formula	Young's modulus (measured) [GPa]
BN (polycrystal, fibre, along fibre axis, pyrolysed at 1000 C in ammonia)	110
MgO (polycrystal, porosity 2%, 1573 K)	219.68
Cu (293 K)	130
SiC (ceramic, reaction-sintered, density 3.10 g/cm3)	412
Fe (polycrystal, 293 K)	211
Cu0.902Zn0.098 (α (fcc), 90-10 brass by weight, annealed, 293 K)	127
VN (Fm-3m, NaCl type)	357
CrN (film, fcc, 298 K)	252.74
Co (P63/mmc, α (hcp))	210
Co (α, hcp)	213
SiO2 (quartz, Voigt-Reuss-Hill average from single-crystal elastic constants)	96.4
Ce (Fm-3m, γ, fcc, 298 K)	30